composition, source, unit cell
"CaTiO3 (perovskite, distorted perovskite, multiple cell)", measured, "a = 7.65 Å, b = 7.65 Å, c = 7.65 Å"